Values from experiment

| formula | band gap [eV], lab-measured |
|---|---|
| La2S3 | 2.7 |
| Xe (solid) | 9.27 |